## NaBeSb (P63/mmc, Ni2In type)
Experimental results
unit cell: a = 4.14 Å, c = 9.32 Å